Laboratory data

compound	Curie temperature (experimental) [K]
Mn3O4	42
Dy (lower transition, antiferromagnetic above)	85